MgF2 (film, cross-plane, 0.209-0.583 um film) was studied experimentally, and its thermal conductivity equals 0.58 W/(m K).

As measured, Al2O3 (polycrystal, 800 K) is found to have a thermal conductivity of 10.4 W/(m K).

As measured, Cu0.58Ni0.42 (373 K) is found to have a thermal conductivity of 22.1 W/(m K).

Cu0.7Zn0.3 (70/30 brass) was studied experimentally, and its thermal conductivity equals 121 W/(m K).

H2O (ice, pure ice, 263 K) was studied experimentally, and its thermal conductivity equals 2.32 W/(m K).

Pb (Fm-3m, fcc) was studied experimentally, and its thermal conductivity equals 34.8 W/(m K).

Bi2(Te0.95Se0.05)3 (bulk, 298 K) was studied experimentally, and its thermal conductivity equals 1.59 W/(m K).

Sn (body-centered tetragonal, 293 K) was studied experimentally, and its thermal conductivity equals 62.8 W/(m K).

As measured, Nb (77 K) is found to have a thermal conductivity of 56 W/(m K).

As measured, Be (600 K) is found to have a thermal conductivity of 126 W/(m K).

As measured, Fe (600 K) is found to have a thermal conductivity of 55 W/(m K).

As measured, Zr0.5Hf0.5NiSn0.99Sb0.01 (polycrystal, half-Heusler, total, approximate value, 298 K) is found to have a thermal conductivity of 6 W/(m K).